composition & method & reflectance [%] \\
\hline
Pt (film, at 220 nm, freshly evaporated) & experiment & 40.5 \\
Fe (at 253.7 nm, electrolytic iron, cold rolled and thermally etched, in vacuum, 1128 K) & experiment & 42.8 \\
InSb (at 7500 nm) & experiment & 38 \\
Fe3O4 (Fd-3m, magnetite, visible light in air) & experiment & 20 \\
Cd (at 9380 nm, cast) & experiment & 98.4 \\
UO2 (at 458 nm, 2000 K) & experiment & 18.2 \\
Pd (film, at 292 nm) & experiment & 51.4 \\
Cu (film, at 400 nm, freshly evaporated mirror coating) & experiment & 47.5 \\